[measured] InAs (F-43m, zincblende, n-type, at 15 MHz, 298 K): elastic constant C11 = 83.29 GPa
[measured] GaAs: elastic constant C11 = 119.2 GPa